Reported measurements

BaF2 was studied experimentally, and its density equals 4.8 g/cm³.

AlN (hexagonal, 298 K) was studied experimentally, and its density equals 3.3 g/cm³.

Al8Fe2Si was studied experimentally, and its density equals 3.6 g/cm³.

As measured, NaHSi2O4(OH)2(H2O)2 (Pmna, kanemite) is found to have a density of 1.9 g/cm³.

As measured, Cs2NaLaI6 (elpasolite, approximate value, Ce-doped) is found to have a density of 4.2 g/cm³.

As measured, W (673 K) is found to have a density of 19 g/cm³.

As measured, Xe(TeF5O)2 (Cmce) is found to have a density of 3.6 g/cm³.

As measured, Ar (solid, at triple point, 83.76 K) is found to have a density of 1.6 g/cm³.

BaAl2Si2O8(H2O) (P21, cymrite, calculated from X-ray cell) was studied experimentally, and its density equals 3.5 g/cm³.

As measured, CaF2 (Fm-3m, fluorite, green synthetic crystal, probably doped) is found to have a density of 3.2 g/cm³.

PuC (Fm-3m, NaCl type) was studied experimentally, and its density equals 14 g/cm³.

ZrSiO4 (zircon, natural, 298 K) was studied experimentally, and its density equals 4.6 g/cm³.

As measured, B (amorphous, relative density) is found to have a density of 2.3 g/cm³.

Ce (fcc, given as relative density) was studied experimentally, and its density equals 6.9 g/cm³.

As measured, MnI2 (P-3m1) is found to have a density of 5 g/cm³.

NaBSi2O6(H2O) (P21, searlesite) was studied experimentally, and its density equals 2.5 g/cm³.